| composition | Debye temperature [K], measured |
|---|---|
| KBr (298 K) | 192 |
| Ta (Im-3m, A2) | 258 |
| Al (diffraction, 298 K) | 395 |
| Ta | 246 |
| TlGaTe2 (I4/mcm, TlSe type) | 155 |
| Ba8Cu5Si41 (type-I clathrate, diffraction) | 456 |
| Ba8Cu4.5Si41.5 (type-I clathrate) | 287 |
| NaCl (fitted to room-temperature data, calorimetric, 298 K) | 281 |
| W (fitted from about one third of Debye temperature up to it, resistivity) | 333 |
| GaAs (F-43m, zincblende) | 340 |
| UO2 (Fm-3m, fluorite, approximate, 0 K limit, elastic) | 380 |
| Ba8Au6.10Si39.90 (type-I clathrate, calorimetric) | 335 |
| Hg2Br2 (tetragonal, Hill average of single-crystal constants, elastic, 298 K) | 96.2 |
| Li | 344 |
| Al2O3 (R-3c, α-Al2O3, Hill average of single-crystal constants, elastic, 300 K) | 1038.1 |
| BiPd (P21, α, monoclinic P2_1, parallel-resistor model fit, 50-310 K, resistivity) | 168.6 |
| Bi1.6Pb0.4Sr1.6Ba0.4Ca2Cu3O10 (Bi-2223, Cp from thermal conductivity and diffusivity; oxygen content assumed; single value fails over full temperature range, calorimetric, 130 to 190 K) | 510 |
| Nb0.6Mo0.4 (Im-3m, bcc, calorimetric) | 371.1 |
| Be (P63/mmc, hcp, calorimetric) | 920 |
| Co (calorimetric) | 443 |
| MgO (determined at T about half the Debye temperature, calorimetric) | 800 |
| Rh0.9Ru0.1 (from 1.4 to 4.2 K data, calorimetric) | 429.8 |
| NaCl (low-temperature T^3 limit, calorimetric) | 321 |
| KCl (calorimetric) | 232 |